Experimental results

[lab-measured] SiO2 (amorphous, fused silica, fibre or wire, along its axis): Young's modulus = 68.9 GPa